formula & method & unit cell \\
\hline
LaSb1.5Te0.5 (tetragonal) & experiment & a = 4.383 Å, c = 9.438 Å \\
Ca10(SiO4)3(SO4)3F2 (P63/m, apatite, synthetic) & experiment & a = 9.43 Å, c = 6.93 Å \\
Li2CO3 (zabuyelite) & experiment & b = 4.973 Å \\
Ca5Mg4(VO4)6 (Ia-3d, powder, garnet) & experiment & a = 12.429 Å \\
MnTe (P63/mmc, B8_1) & experiment & a = 4.15 Å, c = 6.76 Å \\
Sc2(MoO4)3 (orthorhombic) & experiment & a = 13.242 Å, b = 9.544 Å, c = 9.637 Å \\
SrZrO3 (perovskite, cubic or pseudocubic cell) & experiment & a = 4.1 Å \\
CuInVO5 (powder, 298 K) & experiment & a = 8.776 Å, b = 6.158 Å, c = 15.268 Å \\
Ba(BrO3)2 (form I) & experiment & a = 13.315 Å, b = 7.902 Å, c = 8.58 Å \\
AlCe (AlCe type) & experiment & a = 9.267 Å, b = 7.68 Å, c = 5.746 Å \\
Rh2O3 (high-pressure orthorhombic, Pbna setting) & experiment & a = 5.169 Å, b = 5.381 Å, c = 7.243 Å \\
ZnSO4(H2O) (gunningite) & experiment & a = 7.566 Å, c = 6.954 Å \\
MgP4 (powder, CdP4 type) & experiment & a = 5.131 Å, b = 5.09 Å, c = 7.476 Å \\
RbMnCl3 (P63/mmc, powder, hexagonal, hexagonal BaTiO3 type) & experiment & a = 7.164 Å \\
Cu (fcc) & experiment & a = 3.608 Å \\
CdSe0.65Te0.35 (F-43m, powder, sphalerite) & experiment & a = 6.23 Å \\
Cr2N (hexagonal) & experiment & a = 4.818 Å, c = 4.49 Å \\
Ag2S (Im-3m, argentite, cubic form, stable above 180 C) & experiment & a = 4.89 Å \\
CsCl (Pm-3m, CsCl type, 298 K) & experiment & a = 4.121 Å \\
Li0.648Zn0.2Ti0.5Mn0.05Fe1.598O4 (Fd-3m, ceramic, spinel, sintered 1283 K for 2 h, 92.8% main phase) & experiment & a = 8.365 Å \\
MnTb2S4 (MnY2S4 type) & experiment & a = 12.63 Å, b = 12.76 Å, c = 3.78 Å \\
Na0.3K0.7Cl & experiment & a = 6.119 Å \\
Sr9.402Na0.209(PO4)6B0.996O2 (P-3, apatite) & experiment & a = 9.734 Å, c = 7.279 Å \\
CaAl2Si2O8 (anorthite, triclinic primitive cell) & experiment & a = 8.177 Å, b = 12.877 Å, c = 14.169 Å \\
PbSO3 (scotlandite) & experiment & a = 4.505 Å, b = 5.333 Å, c = 6.405 Å \\
K4Na2TeO6 & experiment & a = 7.255 Å, b = 9.833 Å, c = 6.667 Å \\
LaNi5 (P6/mmm, CaCu5 type) & experiment & a = 5.016 Å, c = 3.982 Å \\
PbSiO3 (alamosite) & experiment & a = 11.23 Å, b = 7.08 Å, c = 12.26 Å \\
FeCr (P42/mnm, D8_b, 298 K) & experiment & a = 8.794 Å, c = 4.552 Å \\
Li2MnF6 (powder, hexagonal) & experiment & a = 8.42 Å, c = 4.59 Å \\
K(NbO)P2O7 & experiment & a = 5.171 Å, b = 11.843 Å, c = 11.727 Å \\
Ru2Be17 (P6/mmm, hexagonal) & experiment & a = 4.203 Å, c = 10.9 Å \\